Values from experiment

Experiment gives Mn (Im-3m, bcc, phase stable above 1143 C) a unit cell of a = 3.08 Å.
Experiments find that Ba3Li4Sb4 (Sr3Li4Sb4 type) has a unit cell of a = 17.18 Å, b = 4.91 Å, c = 7.7 Å.
Experiments find that LiNi0.5Mn1.5O4 (P4332, powder, ordered spinel) has a unit cell of a = 8.17 Å.
Experiments find that CdF2 (Fm-3m, fluorite, 298 K) has a unit cell of a = 5.393 Å.
Experiment gives Mn0.9Ni0.9Ge (P63/mmc, Ni2In type) a unit cell of a = 4.078 Å, c = 5.42 Å.
Experiment gives NaAl2AlSi3O10(OH)2 (paragonite, 2M1 mica) a unit cell of a = 5.13 Å, b = 8.89 Å, c = 19.32 Å.
Experiments find that Ta2B (tetragonal) has a unit cell of c = 4.86 Å.
Experiments find that AmBi (Fm-3m, NaCl type) has a unit cell of a = 6.332 Å.
Experiments find that Nd (Im-3m, β, bcc, phase stable above 1135 K) has a unit cell of a = 4.13 Å.
Experiment gives Al2O3 (Fd-3m, powder, eta, spinel-type) a unit cell of a = 7.906 Å.
Experiments find that SnS (orthorhombic) has a unit cell of a = 4.33 Å, b = 11.18 Å, c = 3.98 Å.
Experiment gives Zr0.85Y0.3O2.15 (stabilised with 15% Y2O3, taken as mol%) a unit cell of a = 5.15 Å.
Experiment gives BaNi2Fe16O27 (P63/mmc, W-type) a unit cell of c = 32.81 Å.
Experiment gives SmVO4 (I41/amd, zircon) a unit cell of a = 7.266 Å, c = 6.394 Å.
Experiment gives Ag10Si3S11 (triclinic) a unit cell of a = 12.414 Å, b = 13.476 Å, c = 6.459 Å.
Experiments find that K3Cu2F7 (I4/mmm, Sr3Ti2O7 type) has a unit cell of a = 4.156 Å, c = 20.52 Å.
Experiments find that Na(UO2)(SO4)(OH)(H2O)2 (plášilite) has a unit cell of a = 8.702 Å, b = 13.822 Å, c = 7.042 Å.
Experiment gives Na2CO3 (α, Na2SO4(I) type, high-temperature hexagonal phase) a unit cell of a = 5.22 Å, c = 6.75 Å.
Experiments find that WO3 (monoclinic, 298 K) has a unit cell of a = 7.285 Å, b = 7.517 Å, c = 3.835 Å.
Experiments find that Mn (Fm-3m, γ, fcc, 1373 K) has a unit cell of a = 3.862 Å.
Experiment gives VB2 a unit cell of a = 3.006 Å, c = 3.056 Å.
Experiments find that Eu2(BN2)I (monoclinic) has a unit cell of a = 10.255 Å, b = 4.159 Å, c = 13.123 Å.
Experiments find that Cu2ZnSiS4 (orthorhombic, wurtzite-derived) has a unit cell of a = 7.44 Å.
Experiments find that HgTe (F-43m, zincblende, 300 K) has a unit cell of a = 6.453 Å.
Experiment gives AuCd (Pm-3m, CsCl type) a unit cell of a = 3.34 Å.
Experiment gives Te2Cl a unit cell of a = 14.82 Å, b = 12.81 Å, c = 4 Å.
Experiment gives Cr3C2 (orthorhombic) a unit cell of a = 2.827 Å, b = 5.53 Å.
Experiment gives C (P63mc, graphite) a unit cell of a = 2.461 Å, c = 6.709 Å.
Experiment gives Pb(Cd0.5W0.5)O3 (perovskite type, monoclinic) a unit cell of a = 4.15 Å, b = 4.101 Å, c = 4.15 Å.
Experiment gives SiB36 (R-3m, β-rhombohedral boron solid solution, approximate composition, 300 K) a unit cell of a = 11.01 Å, c = 23.9 Å.
Experiment gives Al2CuLi (T1, hexagonal, precipitate in Al-Li alloys) a unit cell of a = 4.965 Å, c = 9.345 Å.
Experiment gives Xe (fcc) a unit cell of a = 6.2 Å.